Reported measurements

Task: give the experimental result for PbZrO3 (powder, orthorhombic perovskite, Birch-Murnaghan fit, K0' fixed at 4, 298 K).
Answer: bulk modulus 154 GPa

Task: give the experimental result for Ni.
Answer: bulk modulus 180 GPa

Task: give the experimental result for CuAlS2 (I-42d, chalcopyrite).
Answer: bulk modulus 99 GPa

Task: give the experimental result for Ba (298 K).
Answer: bulk modulus 9.8 GPa

Task: give the experimental result for Fe (polycrystal, tube 2, 291 K).
Answer: bulk modulus 168 GPa

Q: What bulk modulus has been measured for KCl (sylvite, isotropic polycrystalline average)?
A: 17 GPa.

Task: give the experimental result for Mn3Al2Si3O12 (spessartine, 298 K).
Answer: bulk modulus 174 GPa

Task: give the experimental result for CoO (Fm-3m, NaCl type, mean cation polyhedral modulus, equals crystal's by symmetry).
Answer: bulk modulus 185 GPa

Q: What bulk modulus has been measured for Al (300 K)?
A: 72 GPa.

Q: What bulk modulus has been measured for CdS (P63mc, greenockite)?
A: 59 GPa.

Q: What bulk modulus has been measured for CuMoO4 (P-1, powder, γ, third-order Birch-Murnaghan fit, B' = 3.1)?
A: 68 GPa.

Q: What bulk modulus has been measured for CaZrO3?
A: 154 GPa.

Q: What bulk modulus has been measured for Fe (Im-3m, α (bcc), isothermal)?
A: 162 GPa.

Task: give the experimental result for CsI (Pm-3m, B2 (CsCl type), 296 K).
Answer: bulk modulus 12 GPa

Q: What bulk modulus has been measured for CdF2 (adiabatic)?
A: 105 GPa.

Task: give the experimental result for Ge (isotropic aggregate from single-crystal elastic data).
Answer: bulk modulus 76 GPa

Task: give the experimental result for Mg1.834Fe0.166SiO4 (olivine, adiabatic, Reuss value from single-crystal elastic constants, 298 K).
Answer: bulk modulus 129 GPa

Task: give the experimental result for BaSO4 (Pnma, barite, Reuss value from single-crystal elastic constants, 298 K).
Answer: bulk modulus 52 GPa

Q: What bulk modulus has been measured for Kr (solid, isothermal, 115 K)?
A: 1.3 GPa.

Q: What bulk modulus has been measured for KAl3Si3O10(OH)2 (muscovite, adiabatic, 298 K)?
A: 58 GPa.

Task: give the experimental result for KCl (from single-crystal elastic constants, 140 K).
Answer: bulk modulus 19 GPa

Task: give the experimental result for Mg3Al2Si3O12 (Ia-3d, pyrope, garnet, adiabatic, 298 K).
Answer: bulk modulus 177 GPa

Q: What bulk modulus has been measured for Al?
A: 79 GPa.

Q: What bulk modulus has been measured for FeTiO3 (ilmenite, isothermal, pressure derivative assumed 4)?
A: 177 GPa.